Reported measurements

formula & method & refractive index \\
\hline
Au (film, at 950 nm) & experiment & 0.18 \\
(NaSiAlO4)2(H2O) (at 589 nm, orthorhombic, middle principal value) & experiment & 1.506 \\
RbClO4 (at 589 nm, single value) & experiment & 1.4701 \\
NaF (mean index, rounded) & experiment & 1.3 \\
KBF4 (rhombic, least principal value) & experiment & 1.324 \\
LaO(OH) (at 589 nm) & experiment & 1.798 \\
Au (at 560 nm, 298 K) & experiment & 0.306 \\
Mg2B6O11(H2O)15 (P21/c, at 589 nm, inderite, middle principal value) & experiment & 1.491 \\
K3Li2Nb5O15 (at 1064.2 nm, point group 4mm, in the basal plane) & experiment & 2.2057 \\
GaAs (zincblende, 298 K) & experiment & 3.7 \\
Pt(NH3)2Cl2 (at 589 nm, least principal value) & experiment & 1.745 \\
TaSi2 (P6222, at 590.4 nm, C40, in the basal plane) & experiment & 3.614 \\
AgCl (approximate, over main infrared transmission range) & experiment & 1.98 \\
ZnS (P63mc, at 488 nm, wurtzite, in the basal plane) & experiment & 2.43 \\
Na (film, at 254 nm, 298 K) & experiment & 0.026 \\
NaF (at 186 nm) & experiment & 1.393 \\